Laboratory data

composition & method & density [g/cm³] \\
\hline
Hg3Se2ZrCl6 (calculated from lattice parameters) & experiment & 5.42 \\
NaNO3 (nitratite) & experiment & 2.29 \\
W (not alloyed) & experiment & 19.3 \\
Cr2O3 (R-3c, eskolaite, X-ray density, natural mineral, about 5% V for Cr) & experiment & 5.218 \\
PuC (face-centred cubic, 298 K) & experiment & 13.6 \\
Mg2Ge (Fm-3m) & experiment & 3.086 \\
LiTaO3 & experiment & 7.5 \\
K2S4O6 (monoclinic) & experiment & 2.296 \\
YScS3 (Pna21, orthorhombic) & experiment & 3.63 \\
HPO3 (amorphous, 195 K) & experiment & 2.176 \\
Pb6(TeO3)5(SO3S) (hexagonal, calculated from X-ray cell) & experiment & 6.987 \\
MgSO4 (Cmcm) & experiment & 2.93 \\
K2Mg(NH2)4 (orthorhombic) & experiment & 1.6 \\
LaCl3 (Ce-doped scintillator) & experiment & 3.79 \\
HAl(UO2)4(AsO4)4(H2O)32 (tetragonal, calculated from X-ray cell) & experiment & 2.74 \\
CuFe2O4 (Fd-3m, cubic spinel, 298 K) & experiment & 5.42 \\
Ti (α cph) & experiment & 4.51 \\
KF (Fm-3m, carobbiite, calculated from X-ray cell) & experiment & 2.524 \\
RbMnO4 & experiment & 3.24 \\
SrSO4 (celestite, specific gravity of mineral) & experiment & 4 \\
AgDySe2 (orthorhombic, AgErSe2 type) & experiment & 7.12 \\
Zn2(AsO4)(OH) (Pnnm, adamite, natural, Mapimi, near-pure analysis) & experiment & 4.43 \\
Th (β, bcc, 1723 K) & experiment & 11.1 \\
Ir(NH3)6(NO3)3 & experiment & 2.39 \\
Pb4FeSb6S14 (jamesonite) & experiment & 5.63 \\
Cu (solid at melting point, 1356 K) & experiment & 8.29 \\
Y2Ni17 (from lattice constants) & experiment & 8.126 \\
Si3N4 (ceramic, hot-pressed, 0% open porosity) & experiment & 3.2 \\
As2Se3 (amorphous) & experiment & 4.63 \\
Si (diamond structure, 298 K) & experiment & 2.329 \\
NaNH4HPO4(H2O)4 (monoclinic, 298 K) & experiment & 1.574 \\
CaCd2P2 (P-3m1, CaAl2Si2 type, X-ray density) & experiment & 4.87 \\